Laboratory data

formula	density (measured) [g/cm³]
Na2ZrSi4O11 (C2/c, vlasovite)	2.97
HfSiO4 (I41/amd, hafnon)	6.976
NaF (villiaumite, mineral specific gravity)	2.8
CdSiO3 (P21/c)	4.928